According to lab measurements, HgGa2Se4 (tetragonal) has a unit cell of a = 5.693 Å.

According to lab measurements, LaF3 (P-3c1, hexagonal) has a unit cell of a = 7.187 Å, c = 7.35 Å.

In the laboratory, CsSm2Fe4As4O2 (I4/mmm, 12442 type) shows a unit cell of a = 3.926 Å, c = 32.124 Å.

According to lab measurements, Ge8Sb2Te11 (rhombohedral, hexagonal setting) has a unit cell of a = 4.21 Å, c = 10.247 Å.